## Fe1.25Ti0.75O3 (ilmenohematite)
Lab-measured results
magnetic order: ferrimagnetic

## NH4MnCl3 (G-type)
Lab-measured results
magnetic order: antiferromagnetic

## SmNiO3 (orthorhombic)
Lab-measured results
magnetic order: antiferromagnetic

## Fe2VSe4 (C2/m)
Lab-measured results
magnetic order: ferrimagnetic

## GdCoAsO (P4/nmm, polycrystal)
Lab-measured results
magnetic order: antiferromagnetic

## Rb2Co0.8Ni0.2F4 (I4/mmm, K2NiF4 type)
Lab-measured results
magnetic order: antiferromagnetic

## HoFeO3 (orthorhombic, canted)
Lab-measured results
magnetic order: antiferromagnetic

## Ca2Fe2O5
Lab-measured results
magnetic order: antiferromagnetic

## Ba2FeReO6 (double perovskite)
Lab-measured results
magnetic order: ferrimagnetic

## Bi2NiMnO6 (C2, ceramic, monoclinic double perovskite)
Lab-measured results
magnetic order: ferromagnetic

## Cr (modulated, with satellite reflections)
Lab-measured results
magnetic order: antiferromagnetic

## Rb2CuCl2Br2
Lab-measured results
magnetic order: antiferromagnetic

## Mn3SnN (antiperovskite, noncollinear)
Lab-measured results
magnetic order: antiferromagnetic

## La0.5Sr0.5MnO3 (A-type, metallic)
Lab-measured results
magnetic order: antiferromagnetic

## MnAu2 (helical, ferromagnetic planes perpendicular to c)
Lab-measured results
magnetic order: antiferromagnetic

## TbSb (Fm-3m, NaCl type)
Lab-measured results
magnetic order: antiferromagnetic

## CuMnSb (Heusler, (111) antiferromagnetic order; real samples with about 2% defects)
Lab-measured results
magnetic order: antiferromagnetic

## Mn3.9Au0.1N (film)
Lab-measured results
magnetic order: ferrimagnetic

## Pd2MnSb
Lab-measured results
magnetic order: ferromagnetic

## TbPd2Sn (Fm-3m, L2_1 (Heusler))
Lab-measured results
magnetic order: antiferromagnetic

## Ga0.94Mn0.06As (F-43m, film, zincblende)
Lab-measured results
magnetic order: ferromagnetic

## TbRu4P12 (Im-3, filled skutterudite)
Lab-measured results
magnetic order: antiferromagnetic

## Ni50Mn25Sn25 (Fm-3m, L2_1)
Lab-measured results
magnetic order: ferromagnetic

## MnAu4 (ordered face-centred tetragonal)
Lab-measured results
magnetic order: ferromagnetic